Values from experiment

composition	melting point (measured) [°C]
Pd3B (congruent)	1125
HoBa2Cu3O7 (incongruent (peritectic decomposition), in air, oxygen content nominal)	990
NaAlSi3O8 (albite, triclinic)	1100
Te	449.4
BaSi (incongruent, approximate)	840
SrTiO3	2060
K2SO4	1070
CuSbS2 (orthorhombic)	535
UCo2 (cubic)	1180
PbTe5O11 (incongruent)	520
CdNd2S4 (I-43d, Th3P4 type)	1600
CS2	-109
Cr5Si3 (high-temperature phase)	1680
TiO2 (tetragonal)	1870
ReCl6	29
GaAs (F-43m, zincblende)	1250
Se (γ)	217
Co0.503Al0.497 (Pm-3m, B2)	1640
PCl3	-91
AgOTeF5	92
Se	217.4
(Fe0.6Ni0.4)3(V0.96Ti0.04) (ordered L1_2 phase only below 680 C)	1400
Cu2CdGeS4 (incongruent)	1020
K3V2Cl9	628
CaGdAlO4	1830
TiC (fcc)	3160
HgI2	259
W2C (close-packed hexagonal)	2750
Ba3(B3O6)2 (congruent)	1095
TmI3	1020
Ga2SeTe	820
ZnF2	870